Laboratory data

In the laboratory, ThO2 (ceramic, rough guide value, 673 K) shows a thermal conductivity of 5.8 W/(m K).

In the laboratory, TiB2 (298 K) shows a thermal conductivity of 88 W/(m K).

According to lab measurements, SiO2 (amorphous, fused silica, 296 K) has a thermal conductivity of 1.4 W/(m K).

In the laboratory, Ho (in the basal plane, 80 K) shows a thermal conductivity of 14 W/(m K).

In the laboratory, Y2O3 (Ia-3, bixbyite, 100 K) shows a thermal conductivity of 40 W/(m K).

In the laboratory, Ne (solid, at the triple point, 24.54 K) shows a thermal conductivity of 0.31 W/(m K).

According to lab measurements, TaB2 (ceramic, pressed and sintered, 298 K) has a thermal conductivity of 11 W/(m K).

According to lab measurements, InSb (298 K) has a thermal conductivity of 13 W/(m K).

In the laboratory, W (bcc) shows a thermal conductivity of 175 W/(m K).

According to lab measurements, Cu0.669Mn0.331 (332 K) has a thermal conductivity of 13 W/(m K).

In the laboratory, Ti2SC (lattice part, approximate, 298 K) shows a thermal conductivity of 30 W/(m K).

According to lab measurements, Si (film, polycrystalline, LPCVD, 1 um thick, B-doped 2.0e18 cm-3, 300 K) has a thermal conductivity of 49 W/(m K).

According to lab measurements, Al (473 K) has a thermal conductivity of 218 W/(m K).

In the laboratory, C (Fd-3m, diamond, natural diamond, 123 K) shows a thermal conductivity of 3500 W/(m K).

In the laboratory, GdCa4O(BO3)3 (along Z (dielectric axis), 293 K) shows a thermal conductivity of 2.1 W/(m K).

According to lab measurements, C (Fd-3m, diamond, type IIa, 80 K) has a thermal conductivity of 11700 W/(m K).

According to lab measurements, Pt has a thermal conductivity of 71 W/(m K).

In the laboratory, KF (polycrystal, pressed at 8000 atm, 273 K) shows a thermal conductivity of 7.1 W/(m K).

In the laboratory, Cu (polycrystal, 99.95% pure, annealed, 298 K) shows a thermal conductivity of 398 W/(m K).

In the laboratory, Fe (573 K) shows a thermal conductivity of 55 W/(m K).

In the laboratory, Si3N4 (ceramic, β, sintered reaction-bonded, Y2O3-MgO additives, lower-purity Si powder, 99.1% dense) shows a thermal conductivity of 89 W/(m K).

According to lab measurements, Se (black) has a thermal conductivity of 0.52 W/(m K).

In the laboratory, Pb (Fm-3m, fcc, 298 K) shows a thermal conductivity of 36 W/(m K).

In the laboratory, UN (cubic, 1273 K) shows a thermal conductivity of 24 W/(m K).

According to lab measurements, Yb (298 K) has a thermal conductivity of 35 W/(m K).

According to lab measurements, CaCO3 (298 K) has a thermal conductivity of 4.3 W/(m K).

In the laboratory, HgSe (n-type, 2.1e17 cm-3 at 4.2 K, 150 K) shows a thermal conductivity of 4.4 W/(m K).

According to lab measurements, TaC (ceramic, pressed and sintered, 573 K) has a thermal conductivity of 34 W/(m K).

In the laboratory, Si3N4 (ceramic, sintered, typical grade, 873 K) shows a thermal conductivity of 18 W/(m K).

In the laboratory, Mo (bcc, 473 K) shows a thermal conductivity of 125 W/(m K).

In the laboratory, Bi2Te2.7Se0.3 (film, nanocrystalline, 60 nm grains, cross-plane, 298 K) shows a thermal conductivity of 0.8 W/(m K).

In the laboratory, TiNiSn0.95Sb0.05 (polycrystal, half-Heusler, total, ball-milled and shock-compacted, submicron grains, 298 K) shows a thermal conductivity of 5.5 W/(m K).